Experimental results

Q: What electron mobility has been measured for ZnSe (F-43m, zincblende, 300 K)?
A: 500 cm²/(V s).

Q: What electron mobility has been measured for Si (1e+17 carriers per cm³, n-type, donor doping 1e17 cm-3, read from graph, drift, 300 K)?
A: 800 cm²/(V s).

Task: give the experimental result for GaAs (F-43m, zincblende, intrinsic or unintentionally doped, 300 K).
Answer: electron mobility 8000 cm²/(V s)

Task: give the experimental result for GaAs (sphalerite, 298 K).
Answer: electron mobility 8800 cm²/(V s)